Values from experiment

compound	cohesive energy (measured) [kJ/mol]
Mo (heat of sublimation)	657.33
Te (enthalpy of atomisation at 298 K, from standard state, 298 K)	196.7
Ta (standard enthalpy of atomisation from the element's standard state, not 0 K energy)	783
Mo (enthalpy of atomisation)	664
C (Fd-3m, diamond, 0 K)	709
Ca (atomisation enthalpy)	178.2
Mg (standard enthalpy of atomisation at 298 K, 298 K)	147.7
Mg (enthalpy of atomization)	150